{"formula": "TlMnF4 (powder)", "source": "measured", "Curie-Weiss temperature [K]": -7}
{"formula": "LaSrFe0.8Ni0.2O4 (powder, K2NiF4 type, Curie-Weiss fit above 300 K)", "source": "measured", "Curie-Weiss temperature [K]": -1350}